Values from experiment

By experiment, one obtains for La6NiGe2S14 (hexagonal) a unit cell of c = 5.814 Å.

By experiment, one obtains for Nd2Co14BH3.4 (P42/mnm, tetragonal, 298 K) a unit cell of a = 8.69 Å, c = 11.88 Å.

Measurements on In1.8Sb0.2Se3 (hexagonal) yield a unit cell of a = 3.97 Å, c = 18.87 Å.

By experiment, one obtains for (Lu0.707Y0.293)2SiO5 (Ce-doped, 298 K) a unit cell of a = 14.271 Å, b = 6.651 Å, c = 10.284 Å.

Measurements on EuFe0.5V0.5O3 (GdFeO3 type, Pbnm setting) yield a unit cell of a = 5.37 Å, b = 5.598 Å, c = 7.675 Å.

Measurements on Tb (P63/mmc, α, hcp) yield a unit cell of a = 3.601 Å, c = 5.694 Å.

By experiment, one obtains for U(In0.5Sb0.5)Ni4 (F-43m, UNi5 type) a unit cell of a = 6.884 Å.

By experiment, one obtains for Mo3N (powder, face-centred tetragonal) a unit cell of a = 4.18 Å, c = 4.02 Å.

Measurements on Ba3Tb(PO4)3 (I-43d, powder, eulytite) yield a unit cell of a = 10.464 Å.

By experiment, one obtains for ZnO (P63mc, film, wurtzite, spray pyrolysis on glass at 350 C) a unit cell of a = 3.239 Å, c = 5.202 Å.

By experiment, one obtains for BN (r-BN) a unit cell of a = 2.507 Å, c = 10 Å.

Measurements on VAs (MnP type) yield a unit cell of a = 6.317 Å, b = 5.879 Å, c = 3.334 Å.